Reported measurements

[measured] Fe (from saturation magnetization at 0 K, 0 K): saturation moment per atom = 2.22 μB
[measured] NdOs4Sb12 (Im-3, filled skutterudite, saturated above 2 T, 0.4 K): saturation moment per atom = 0.102 μB
[measured] HoIr2 (Fd-3m, MgCu2 type): saturation moment per atom = 2.5 μB
[measured] Gd2Fe17: saturation moment per atom = 1.12 μB
[measured] Co (hcp): saturation moment per atom = 1.715 μB
[measured] Fe3O4 (extrapolated to 0 K, 0 K): saturation moment per atom = 0.586 μB
[measured] Ni2MnGa (spontaneous moment from magnetization): saturation moment per atom = 1.12 μB
[measured] SmCo2Fe2B: saturation moment per atom = 1 μB
[measured] NiFe0.5Cr1.5O4 (per formula unit, saturation at 0 K): saturation moment per atom = 0.071 μB
[measured] Ni (Fm-3m, fcc, ground state, T = 0): saturation moment per atom = 0.616 μB
[measured] Ho2Fe14BH5.4 (at 2 T, 4.2 K): saturation moment per atom = 0.629 μB
[measured] YCo3CuB (at 9 T, 4.2 K): saturation moment per atom = 0.158 μB
[measured] Co2FeAl (Pm-3m, film, B2, 298 K): saturation moment per atom = 1.3 μB
[measured] TbFe1.6Mn0.4 (Fd-3m, powder, C15 (MgCu2 type), 4.2 K): saturation moment per atom = 2.06 μB
[measured] Gd2Ni7: saturation moment per atom = 1.406 μB
[measured] Co2TiAl (Fm-3m, L2_1): saturation moment per atom = 0.175 μB
[measured] Na2Fe2F7 (weberite, 4.2 K): saturation moment per atom = 0.0682 μB
[measured] Cr3Te4 (approximate, printed per Cr atom): saturation moment per atom = 0.857 μB
[measured] (Rh0.2Pd0.8)0.99Fe0.01 (Fm-3m, fcc, printed per Fe atom): saturation moment per atom = 0.071 μB
[measured] Mg0.71Fe2.21O4 (spinel, ionic distribution with higher magnetisation, 0 K): saturation moment per atom = 0.363 μB
[measured] MnSi (P213, FeSi type): saturation moment per atom = 0.2 μB
[measured] Tb (saturation moment of metal): saturation moment per atom = 9.34 μB
[measured] Li0.5Fe2.5O4 (spinel, extrapolated to 0 K, 0 K): saturation moment per atom = 0.371 μB
[measured] Ni0.9321Si0.0679 (solid solution, from saturation magnetisation at 0 K, 0 K): saturation moment per atom = 0.36 μB